Laboratory data

formula	linear thermal expansion coefficient (experimental) [10⁻⁶/K]
BaSi2 (923 to 1373 K)	8.6
CdS (wurtzite, in the basal plane, 298 K)	5
Os (hexagonal, along a, 100 K)	3.51
Zr2Al3C4 (ceramic)	8.1
NbC0.97 (polycrystal, 290 to 2773 K)	8.5
LaGaO3 (orthorhombic, 298 K)	10.55
Pu (α, 350 K)	56
GaN (P63mc, wurtzite, mean coefficient, bulk crystal, along a)	4.44
BaZr0.1Ce0.7Y0.1Yb0.1O3 (perovskite, oxygen-deficient (O3-delta), in air, humidity not indicated, 1073 to 1373 K)	11.6
CaCO3 (aragonite, along principal axis 1, 313 K)	35
Al2O3 (ceramic, 99.6% Al2O3 substrate, 298 to 573 K)	6.7
Mn2SiO4 (tephroite, along c, 300 K)	8
SiC (whisker, along whisker axis)	4
Cu (600 K)	18.9
Al (typical value for pipe material)	23.6
Ni0.749Al0.225Cr0.026 (alloy prepared from pure metals, 293 K)	11.45